DyTaO4 (M (monoclinic)) | lab-measured | unit cell a = 5.35 Å, b = 10.97 Å, c = 5.06 Å
H1.25Al11O17.125 (P63/mmc, β-alumina, prepared from Ag form) | lab-measured | unit cell c = 22.6 Å
KH2PO4 (I-42d, tetragonal, 298 K) | lab-measured | unit cell a = 7.45 Å, c = 6.98 Å
Np (γ, A2 structure uncertain; high-temperature form) | lab-measured | unit cell a = 3.52 Å
K0.5Na0.5NbO3 (ceramic, monoclinic perovskite, monoclinic perovskite subcell) | lab-measured | unit cell a = 4 Å, b = 3.94 Å
Na2Ca8(UO2)4(CO3)13(H2O)27 (natromarkeyite) | lab-measured | unit cell a = 17.88 Å, b = 18.3 Å, c = 10.22 Å
KFe2.25Mg0.75AlSi3O10(OH)2 (powder, biotite) | lab-measured | unit cell a = 5.38 Å, b = 9.31 Å, c = 10.34 Å
Mg(NH3)6I2 (Fm-3m, K2PtCl6 type) | lab-measured | unit cell a = 10.98 Å